Laboratory data

formula, source, melting point [°C]
Si, experimental, 1420
Mg3Sb2 (hexagonal), experimental, 1240
TiBr3(H2O)6, experimental, 115
PbMoO4 (approximate), experimental, 1060
Ti2O3 (hexagonal), experimental, 1900
"Zr5Si3 (P63/mcm, Mn5Si3 type, congruent)", experimental, 2250
Li2O, experimental, 1420
KF(H2O)4, experimental, 19
Fe2SiO4 (olivine), experimental, 1220
NaH3P2O7, experimental, 185
"WO2 (MoO2 type, disproportionates)", experimental, 1580
"CeAl11O18 (P63/mmc, magnetoplumbite variant, incongruent, peritectic to Al2O3 + liquid)", experimental, 1920